Measured properties

| composition | unit cell, lab-measured |
|---|---|
| Ce3B2N4 (orthorhombic) | b = 6.319 Å |
| LiPaF5 (powder, tetragonal, LiUF5 type) | a = 14.96 Å, c = 6.58 Å |
| HfF4 (monoclinic ZrF4 type, body-centred I2/c setting) | a = 9.48 Å, b = 9.86 Å, c = 7.63 Å |
| (NH4)3CrF6 (powder, cubic) | a = 9.01 Å |
| Cu2ZnGeSe4 (reported as stannite, Cu/Zn disorder likely) | a = 5.61 Å |
| EuCl2 (PbCl2 type) | a = 4.49 Å, b = 7.5 Å, c = 8.91 Å |
| Cu2Se (high-temperature cubic, 443 K) | a = 5.84 Å |
| WCl6 (hexagonal) | a = 6.1 Å, c = 16.7 Å |
| LiKPO3F(H2O) | a = 5.426 Å, b = 7.474 Å, c = 12.54 Å |
| Pb3(PO4)2 (high-temperature, hexagonal cell, 473 K) | a = 5.53 Å |
| Ca3(PO4)2 (monoclinic) | a = 12.887 Å, b = 27.28 Å |
| Hg2Br2 (I4/mmm, calomel type (D3_1)) | a = 4.65 Å, c = 11.12 Å |
| Nb3B2 (tetragonal) | a = 6.185 Å, c = 3.28 Å |
| FePO4(H2O)2 (phosphosiderite, P21/n setting) | a = 5.3 Å, b = 9.77 Å, c = 8.73 Å |
| BaS (face-centered cubic) | a = 6.37 Å |
| Ti3Al5 (P4/mbm) | a = 11.286 Å, c = 4.031 Å |
| UN2 | a = 5.32 Å |
| Zr2Na(PO4)3 (R-3c, rhombohedral) | a = 8.78 Å, c = 22.71 Å |
| Gd2O3 (monoclinic) | a = 14.095 Å, b = 3.576 Å, c = 8.769 Å |
| Tb3Co0.5SnS7 (hexagonal) | a = 9.663 Å, c = 6.179 Å |
| Na2Zn2Si2O7 (orthorhombic) | a = 5.1 Å, b = 9.276 Å, c = 13.663 Å |
| Ce3Si2 (P4/mbm, U3Si2 type) | a = 7.79 Å, c = 4.36 Å |
| Cu0.075Mg0.925O (powder) | a = 4.213 Å |
| Au0.5Rh0.5 (Fm-3m, film, fcc, metastable solid solution, ion-beam mixed multilayers (400 keV Kr+, 77 K)) | a = 3.98 Å |
| CaTiO3 (orthorhombic perovskite) | a = 5.383 Å, b = 7.645 Å, c = 5.446 Å |
| Ce0.8Th0.2 (Fm-3m, polycrystal, α (fcc), just below first-order γ-α transition, 140 K) | a = 4.98 Å |
| Gd2Co7B3 (P6/mmm, 298 K) | c = 12.85 Å |
| Cs2NaEuCl6 (Fm-3m, elpasolite (cubic K2NaAlF6 type)) | a = 10.81 Å |
| HoCrO3 (orthorhombic) | c = 7.537 Å |
| LuHg3 (P63/mmc, Ni3Sn type, hexagonal) | a = 6.467 Å, c = 4.851 Å |
| ThSe (Fm-3m, rock-salt) | a = 5.87 Å |
| Ba2FeMoO6 (double perovskite) | a = 8.06 Å |